Reported measurements

[lab-measured] UN (298 K): density = 14.3 g/cm³
[lab-measured] FeS2 (pyrite, specific gravity): density = 5.02 g/cm³
[lab-measured] NaClO2: density = 2.5 g/cm³
[lab-measured] Cu1.38Mo3S4 (R-3, CoMo3S4 type, 298 K): density = 5.98 g/cm³
[lab-measured] Ga2Te3 (298 K): density = 5.57 g/cm³
[lab-measured] Mo (273 K): density = 10.228 g/cm³
[lab-measured] MnWO4 (huebnerite): density = 7.228 g/cm³
[lab-measured] DyFe10Mo2 (I4/mmm, ThMn12 type, theoretical density from lattice constants): density = 8.6822 g/cm³
[lab-measured] BaCl2 (listed as specific gravity): density = 3.856 g/cm³
[lab-measured] ZnS (Ag-doped scintillator): density = 4.1 g/cm³
[lab-measured] Na2ZrSi6O15(H2O)3 (elpidite): density = 2.54 g/cm³
[lab-measured] Fe6(PO4)4(OH)5(H2O)6 (C2/c, beraunite, calculated from X-ray cell): density = 2.962 g/cm³
[lab-measured] Mg3B7O13Cl (Cmc21, orthorhombic boracite): density = 2.89 g/cm³
[lab-measured] Ag3Hg2 (paraschachnerite): density = 12.98 g/cm³
[lab-measured] BaH4(PO4)2 (triclinic, 277 K): density = 2.9 g/cm³
[lab-measured] Pb4Cu(SO4)2(OH)6 (chenite, from unit cell): density = 6.044 g/cm³
[lab-measured] Hg3S2Cl2: density = 6.8 g/cm³
[lab-measured] CaMoO4 (tetragonal, X-ray density): density = 4.255 g/cm³
[lab-measured] BaNd2Al2B12O25 (P-62m, hexagonal, directly measured density): density = 3.778 g/cm³
[lab-measured] ZrPdSn (F-43m, powder, AgAsMg type): density = 8.32 g/cm³
[lab-measured] SnO2 (P42/mnm, cassiterite): density = 7.018 g/cm³
[lab-measured] K4Mn0.75Cd0.25Cl6 (293 K): density = 2.362 g/cm³
[lab-measured] DyH2 (Fm-3m, fluorite): density = 7.76 g/cm³
[lab-measured] Pd3Pb2 (P63mc, plumbopalladinite, calculated from X-ray cell): density = 12.36 g/cm³